composition, source, thermal conductivity [W/(m K)]
Ge (300 K), experimental, 53
"KAlSi3O8 (orthoclase, bulk average, natural mineral, from water-saturated powder)", experimental, 2.3
"HfB2 (ceramic, hot-pressed at 2000 °C, no additive, 473 K)", experimental, 100
"CaSO4(H2O)2 (gypsum, average of literature measurements, mostly 20-35 C, 298 K)", experimental, 2.7
"UO2 (polycrystal, 773 K)", experimental, 4.5
"Nb (superconducting state; typical value, depends on purity and specimen size, 0.6 K)", experimental, 1.5
"Y2.85Yb0.15Al5O12 (Ia-3d, garnet, 5% Yb-doped YAG)", experimental, 5.7
La (100 K), experimental, 10